formula, source, bond length [Å]
"Am (to 6 neighbours in adjacent layers, for Am-Am, 298 K)", experimental, 3.451
"Al2Si2O5(OH)4 (dickite, mean over octahedral Al(2)-O,OH, for Al-O)", experimental, 1.9
"(NH4)2V(SO4)2(H2O)6 (Tutton salt, mean V-OH2 distance, for V-O)", experimental, 2.15
"LaGdCuO4 (in-plane, within CuO2 sheet, for Cu-O)", experimental, 1.936
"Na6TeW6O24(H2O)22 (P-1, mean of the TeO6 octahedron, for Te-O)", experimental, 1.924
"Rb2TiCl6 (cubic, for Ti-Cl)", experimental, 2.33
"BaLiF3 (perovskite, for Ba-F)", experimental, 2.82
"ZnF2 (four shorter bonds, for Zn-F)", experimental, 2.03